Measured properties

As measured, NdFe11TiN1.5 (tetragonal) is found to have a Curie temperature of 729 K.
As measured, Dy (P63/mmc, α, hcp, on cooling, from antiferromagnetic) is found to have a Curie temperature of 88 K.